Measured properties

Q: What refractive index has been measured for Al2O3 (R-3c, at 589 nm, corundum, mean index)?
A: 1.8.

Task: give the experimental result for CuGaSe2 (at 800 nm, in the basal plane).
Answer: refractive index 2.9

Task: give the experimental result for FeCr2O4 (at 589 nm).
Answer: refractive index 2.1

Task: give the experimental result for LiNbO3 (at 1060 nm, along c).
Answer: refractive index 2.1

Q: What refractive index has been measured for Pb2CuCl2(OH)4 (at 589 nm, diaboleite, along c)?
A: 1.9.

Q: What refractive index has been measured for Ca(UO2)2(PO4)2(H2O)12 (at 589 nm, greatest principal value)?
A: 1.6.

Task: give the experimental result for GeTe.
Answer: refractive index 6

Task: give the experimental result for K2Cr2O7 (at 589 nm, α, triclinic, middle principal value).
Answer: refractive index 1.7

Q: What refractive index has been measured for GaAs (at 1550 nm, 298 K)?
A: 3.4.

Q: What refractive index has been measured for NaCl (Fm-3m, at 656.3 nm, rock salt, relative to air, 291 K)?
A: 1.5.

Q: What refractive index has been measured for Ge (high-frequency optical limit)?
A: 4.

Q: What refractive index has been measured for LiAlSi2O6 (at 589 nm, spodumene, average for natural mineral, middle principal value)?
A: 1.7.

Q: What refractive index has been measured for NH4HCO3 (at 589 nm, least principal value, 298 K)?
A: 1.4.

Task: give the experimental result for Al2SiO4F2 (at 589 nm, topaz, mean of the principal indices).
Answer: refractive index 1.6

Task: give the experimental result for InSb (at 4500 nm).
Answer: refractive index 4

Q: What refractive index has been measured for NaAlSi3O8 (at 589 nm, albite, high-temperature, least principal value)?
A: 1.5.